In the laboratory, Ni (film, electrodeposited, sulfamate bath, 293 to 873 K) shows a linear thermal expansion coefficient of 15.6 10⁻⁶/K. According to lab measurements, ZnO (P63mc, wurtzite, along c) has a linear thermal expansion coefficient of 2.1 10⁻⁶/K. According to lab measurements, YAlO3 (perovskite, along b) has a linear thermal expansion coefficient of 11.7 10⁻⁶/K. In the laboratory, LaF3 (in the basal plane) shows a linear thermal expansion coefficient of 17 10⁻⁶/K. According to lab measurements, LiAlSiO4 (β-eucryptite, 293 to 973 K) has a linear thermal expansion coefficient of -8.6 10⁻⁶/K. In the laboratory, Al2O3 (polycrystal, 273 to 1500 K) shows a linear thermal expansion coefficient of 8.32 10⁻⁶/K. According to lab measurements, Ti (commercial purity, typical value) has a linear thermal expansion coefficient of 8.82 10⁻⁶/K. According to lab measurements, Se (hexagonal, 294 K) has a linear thermal expansion coefficient of 37.1 10⁻⁶/K.